Experimental results

[lab-measured] Ag2S (acanthite, 298 K): heat capacity = 77 J/(mol K)
[lab-measured] Sn (grey, 298 K): heat capacity = 26 J/(mol K)